Si3N4 is an insulator. Its forbidden gap is around 5.05 eV. Ti2AlN is metallic, so its forbidden gap is 0 eV.